Reported measurements

compound & method & temperature slope of the gap [meV/K] \\
\hline
C (Fd-3m, diamond, 298 K) & experiment & -0.054 \\
InP (linear fit around 300 K, 300 K) & experiment & -0.36 \\
InSb & experiment & -0.27 \\
GaTe (film, optical gap, optical absorption) & experiment & -0.48 \\
ZnS & experiment & -0.53 \\
GaSb (100 to 300 K) & experiment & -0.43 \\
Sb2S3 (orthorhombic) & experiment & -1 \\
BaO (approximate, optical threshold, absorption and photoconductivity thresholds) & experiment & -0.7 \\
Si (Fd-3m, diamond) & experiment & -0.24 \\
CdTe (optical absorption, 77 K) & experiment & -0.23 \\
Si (indirect gap, linear region above about 200 K) & experiment & -0.284 \\
GaAs (298 K) & experiment & -0.452 \\
In2Te3 (β, absorption, 82 to 295 K) & experiment & -0.56 \\
HfS2 (P-3m1, C6, optical gap) & experiment & -0.43 \\
KIO3 (linear region on the other side of the 180 C transition, intrinsic absorption edge) & experiment & -1.44 \\
NaNO2 (same slope in ferroelectric and paraelectric regions, intrinsic absorption edge) & experiment & -0.73 \\
In2O3 (cubic) & experiment & -0.8 \\
PbSe (Fm-3m, rock-salt) & experiment & 0.47 \\
Ge (amorphous, optical gap, linear coefficient) & experiment & -0.46 \\
Mg2Si (Fm-3m) & experiment & -0.64 \\
GaP (F-43m, zinc blende, direct gap Γ15v-Γ1c, not the fundamental indirect gap) & experiment & -0.46 \\
As2Se3 (amorphous, optical gap, approximate, near room temperature, optical absorption, 298 K) & experiment & -0.5 \\
Ge (linear temperature dependence) & experiment & -0.39 \\
Sb5O7I (P63/m, 2HC, paraelastic phase, above 481 K, optical absorption edge) & experiment & -1.43 \\
Ga0.47In0.53As (linear coefficient, on InP, optical absorption) & experiment & -0.348 \\
Bi2Se3 & experiment & -0.2 \\
GaSb (optical gap) & experiment & -0.35 \\
Si (indirect gap) & experiment & -0.28 \\
Hg0.67Cd0.33Te (from intrinsic absorption spectra, optical absorption, 8 to 300 K) & experiment & 0.17 \\
PbTe (direct gap, 80 to 350 K) & experiment & 0.41 \\
Ag2In2GeSe6 (100 to 300 K) & experiment & -0.35 \\
InP (direct gap E0, linear coefficient, photoreflectance) & experiment & -0.4 \\